Measured properties

## Pb (fcc, 293 K)
Lab-measured results
density: 11 g/cm³